[lab-measured] ReO3 (film, 4f7/2, fitted component at annealed Cu(Re)/SiO2 interface, for Re): core-level binding energy = 45.3 eV
[lab-measured] Au (3d3/2 (M4), for Au): core-level binding energy = 2291 eV
[lab-measured] TiN (1s, for N): core-level binding energy = 396.7 eV
[lab-measured] Ba (3d3/2, for Ba): core-level binding energy = 795.7 eV
[lab-measured] BaMn0.7Cu0.3O3 (Mn 2p3/2, deconvoluted Mn(III) component, nominal composition, for Mn): core-level binding energy = 641.3 eV
[lab-measured] K (K 2p3/2, for K): core-level binding energy = 294.7 eV
[lab-measured] Al2O3 (1s, C 1s = 285.0 eV reference, for O): core-level binding energy = 530.9 eV
[lab-measured] Mg3Au (1s, for Mg): core-level binding energy = 1302.7 eV
[lab-measured] Ag0.91Au0.09 (3d5/2, for Ag): core-level binding energy = 368 eV
[lab-measured] Ga2O3 (Ga 2p3/2, for Ga): core-level binding energy = 1117.1 eV
[lab-measured] K3Fe(CN)6 (2p1/2, for Fe): core-level binding energy = 723 eV
[lab-measured] PbTe (3d3/2, for Te): core-level binding energy = 582.7 eV
[lab-measured] Sm2O3 (3d5/2, for Sm): core-level binding energy = 1082 eV
[lab-measured] Rh (3s, for Rh): core-level binding energy = 627.4 eV
[lab-measured] Co (2p3/2, for Co): core-level binding energy = 778.3 eV
[lab-measured] C (graphite, 1s, relative to Fermi level, for C): core-level binding energy = 284.7 eV